{"formula": "Sb2O3 (298 K)", "source": "measured", "formation enthalpy [kJ/mol]": -698.73}
{"formula": "CaCO3 (R-3c, calcite, 298.15 K)", "source": "measured", "formation enthalpy [kJ/mol]": -1205}
{"formula": "Sn (gray, cubic, relative to white tin, 298 K)", "source": "measured", "formation enthalpy [kJ/mol]": -2.09}
{"formula": "MnSO4 (Cmcm, orthorhombic, 298 K)", "source": "measured", "formation enthalpy [kJ/mol]": -1063}